Experimental results

LiNbO3 (film, polycrystalline film, RF magnetron sputtered on Si) | lab-measured | band gap 4.2 eV
Cu2O (direct, dipole-forbidden) | lab-measured | band gap 2.17 eV
InSb (77 K) | lab-measured | band gap 0.23 eV
ZnS (cubic, 298 K) | lab-measured | band gap 3.68 eV
CdS (direct, 300 K) | lab-measured | band gap 2.38 eV
SiC (F-43m, 3C) | lab-measured | band gap 2.42 eV
TiO2 | lab-measured | band gap 3.4 eV
ZnO (P63mc, wurtzite, A band, from free-exciton ground and excited states, photoluminescence) | lab-measured | band gap 3.44 eV
GaN (P63mc, wurtzite, 298 K) | lab-measured | band gap 3.45 eV
ZnGeN2 (film, MOCVD film on sapphire, 298 K) | lab-measured | band gap 3.3 eV
SrCrO4 | lab-measured | band gap 2.44 eV
CdTe (F-43m, zincblende, direct, approximate) | lab-measured | band gap 1.6 eV